Experimental results

formula, source, density [g/cm³]
Ni (Fm-3m), experimental, 9